The band gap in KY(WO4)2 amounts to about 4.3 eV.

KLaGeS4 exhibits a band gap of 3.4 eV.